formula, source, Young's modulus [GPa]
"Fe (commercial purity, typical value)", experimental, 207